E_g(CuTa2O6) = 2.4 eV. For La5Ti2CuS5O7, E_g = 1.9 eV.